Reported measurements

compound	piezoelectric coefficient e31 (experimental) [C/m²]
AlN (hexagonal (6mm))	-0.58
CdS (P63mc, wurtzite)	-0.244
ZnO (film, effective thin-film e31,f, sputtered on Si)	-1
Pb(Zr0.53Ti0.47)O3 (film, effective thin-film e31,f; sputtered polycrystalline film on Si)	-7.7
Pb(Mg0.2333Nb0.4667Ti0.30)O3 ([001]-poled, multidomain, macroscopic 4mm, 298 K)	-2.4
K0.5Na0.5NbO3 (ceramic, 0.5 mol% K4CuNb8O23 added, poled, 298 K)	-2.2
ZnO (hexagonal, class 6mm)	-0.573
Ba0.917Ca0.083TiO3 (ceramic, poled, 298 K)	-3.14
LiTaO3 (298 K)	-0.24
AlN (P63mc, film, wurtzite, epitaxial, dc magnetron sputtered on (0001) Al2O3)	-0.58
AlN (P63mc, film, wurtzite, effective e31,f, film clamped to substrate)	-1.05
ZnO (Li-doped, high resistivity, 800 C annealed)	-0.573
BiFeO3 (film, rhombohedral, effective thin-film coefficient e31,f, (100) epitaxial film about 300 nm thick on Nb-doped SrTiO3, grown at 600 °C, includes domain-wall contribution)	-4.3
K0.16Na0.84NbO3 (film, thin film on substrate)	-2.4
PbMg0.2233Nb0.4467Ti0.33O3 (film, effective thin-film e31,f, single-crystal film on MgO)	-5
LiNbO3	0.332
ZnO (film)	-0.51
AlN (P63mc, film, wurtzite, effective thin-film coefficient e31,f, c-axis oriented on Pt/Si)	-1.02
PbZr0.45Ti0.55O3 (film, effective thin-film coefficient e31,f, not bulk e31; (111)-textured)	-8.5
LiNbO3 (299 K)	0.3
GaN (P63mc, wurtzite)	-0.55
Pb(Zr0.52Ti0.48)O3 (ceramic, poled, 298 K)	-3.08